- La0.8Sr0.2Mn0.7Co0.3O3: linear thermal expansion coefficient (measured) 15 10⁻⁶/K
- CoAl2O4 (Fd-3m, spinel): linear thermal expansion coefficient (measured) 8.5 10⁻⁶/K
- Li2Si2O5 (polycrystal, 293 to 873 K): linear thermal expansion coefficient (measured) 11 10⁻⁶/K
- Co: linear thermal expansion coefficient (measured) 12 10⁻⁶/K
- Si3N4 (commercial packaging insulator): linear thermal expansion coefficient (measured) 2.7 10⁻⁶/K
- HgCl (along c, 300 K): linear thermal expansion coefficient (measured) 1.4 10⁻⁶/K
- Mg0.9Fe0.1SiO3 (perovskite, along b, 250 to 373 K): linear thermal expansion coefficient (measured) 5.4 10⁻⁶/K
- Al2O3 (ceramic, 99.9% alumina, ivory grade, 298 to 1473 K): linear thermal expansion coefficient (measured) 8.3 10⁻⁶/K
- Fe0.879Si0.121 (polycrystal, Fe-6.5 wt% Si, rapidly quenched ribbon, 423 K): linear thermal expansion coefficient (measured) 12 10⁻⁶/K
- Cu3Sn: linear thermal expansion coefficient (measured) 18 10⁻⁶/K
- Mo (monofilament, along fibre): linear thermal expansion coefficient (measured) 4.9 10⁻⁶/K
- C (diamond, 298 K): linear thermal expansion coefficient (measured) 1.1 10⁻⁶/K
- Sn (298 K): linear thermal expansion coefficient (measured) 20 10⁻⁶/K
- Zn (P63/mmc, hcp, along a, 273 to 373 K): linear thermal expansion coefficient (measured) 15 10⁻⁶/K
- Ir (500 K): linear thermal expansion coefficient (measured) 7.2 10⁻⁶/K
- Se (273 to 373 K): linear thermal expansion coefficient (measured) 37 10⁻⁶/K
- Ti (foil, 803 K): linear thermal expansion coefficient (measured) 11 10⁻⁶/K
- Ni (Fm-3m, fcc, 298 to 573 K): linear thermal expansion coefficient (measured) 14 10⁻⁶/K
- Ti2GeC (211 MAX phase, along a): linear thermal expansion coefficient (measured) 10 10⁻⁶/K
- LiGd(MoO4)2 (I41/a, scheelite, in the basal plane, 473 to 873 K): linear thermal expansion coefficient (measured) 8.5 10⁻⁶/K
- Al2O3 (α, along a): linear thermal expansion coefficient (measured) 7.5 10⁻⁶/K
- Zn (93 to 273 K): linear thermal expansion coefficient (measured) 26 10⁻⁶/K
- HfC0.90 (83 to 299 K): linear thermal expansion coefficient (measured) 3.5 10⁻⁶/K
- C (graphite, along c, 1000 K): linear thermal expansion coefficient (measured) 30 10⁻⁶/K